When GdCo11.8Fe0.2B6 (18h site, sextet h3, for Fe, 4.2 K) is measured, the hyperfine field is 16.7 T.

When NpS (for Np, 4.2 K) is measured, the hyperfine field is 170 T.

When LaCo12B6 (Co in domain-wall centre, for Co, 4.2 K) is measured, the hyperfine field is 2.46 T.

Researchers measured EuCl2 (for Eu, 0.054 K) and found that its hyperfine field is 31.5 T.

Researchers measured Er2Ge2O7 (for Er, 4.5 K) and found that its hyperfine field is 663.7 T.

Researchers measured HgCr2Se4 (Fd-3m, spinel, A site, for Hg, 4.2 K) and found that its hyperfine field is 44.6 T.

Researchers measured La0.75Ca0.25Mn0.955Fe0.045O3 (third sextet, average of distribution, for Fe, 4.2 K) and found that its hyperfine field is 44 T.

When FeCl2(H2O)2 (low-temperature saturation value, for Fe) is measured, the hyperfine field is 25 T.

When Mg0.668Mn0.332Fe2O4 (powder, for Fe) is measured, the hyperfine field is 43.6 T.

When Fe (Im-3m, powder, bcc, component in ball-milled powder mixture, for Fe, 298 K) is measured, the hyperfine field is 33 T.

Researchers measured Fe3O4 (magnetite, inner sextet, octahedral Fe2+/Fe3+ site; literature value, for Fe, 298 K) and found that its hyperfine field is 46 T.

Researchers measured Fe3O4 (octahedral site, Fe2+, for Fe, 298 K) and found that its hyperfine field is 45 T.

When Co (57Fe probe in Co host, for Fe, 0 K) is measured, the hyperfine field is 31.2 T.

When CeCo3.8Fe0.2B (6i site, first of two environments, for Co, 4.2 K) is measured, the hyperfine field is 3.4 T.

Researchers measured Y2Co17C0.07 (Y site with one carbon nearest neighbour, for Y, 4.2 K) and found that its hyperfine field is 7.5 T.

Researchers measured Fe3Sn2 (monoclinic, mean over sites, for Fe, 298 K) and found that its hyperfine field is 20 T.

When EuFe2As2 (for Fe, 4.2 K) is measured, the hyperfine field is 8.5 T.

When BaFe12O19 (hexaferrite, 4f2 site, for Fe, 80 K) is measured, the hyperfine field is 54.3 T.

When Fe0.7Al0.3 (powder, mean of hyperfine field distribution, mechanically alloyed, for Fe) is measured, the hyperfine field is 29 T.

When Fe7Se8 (A1 site, for Fe, 298 K) is measured, the hyperfine field is 28.7 T.

When Co (P63/mmc, hcp, dilute implanted Hg impurity in Co, first of two Hg fractions, for Hg) is measured, the hyperfine field is 42.5 T.

Researchers measured La2Co14B (4e site, for Co, in the basal plane, 4.2 K) and found that its hyperfine field is 12.12 T.

When NdNiAl4 (Cmcm, YNiAl4 type, at dilute 144Pm impurity nuclei, millikelvin range, for Pm) is measured, the hyperfine field is 50 T.

When Fe0.744Mn0.256 (hcp, extrapolated to 0 K, cold rolled, for Fe, 0 K) is measured, the hyperfine field is 1.6 T.

Researchers measured Fe (dilute impurity in iron host, for At) and found that its hyperfine field is 254 T.

When Fe2O3 (maghemite, approximate, single-sextet fit, well-crystalline, for Fe, 298 K) is measured, the hyperfine field is 50 T.

When Gd (P63/mmc, hcp, at interstitial positive muon, negative sign, Lorentz and dipolar fields subtracted, for mu+, 93 K) is measured, the hyperfine field is 0.796 T.

When NpCl4 (for Np, 4.2 K) is measured, the hyperfine field is 260 T.

Researchers measured Fe2O3 (hematite, hematite in coal coke, NaOH-treated, for Fe, 298 K) and found that its hyperfine field is 50.98 T.

When Gd3Co11B4 (3g site, for Co, 4.2 K) is measured, the hyperfine field is 0.9 T.

Researchers measured Fe3O4 (magnetite, octahedral site, for Fe, 140 K) and found that its hyperfine field is 47.4 T.

Researchers measured Fe2O3 (R-3c, hematite (α), antiferromagnetic state, for Fe, 77 K) and found that its hyperfine field is 54.2 T.